{"formula": "AlFe(CN)6 (relative to iron metal, for Fe, 300 K)", "source": "experimental", "isomer shift [mm/s]": -0.13}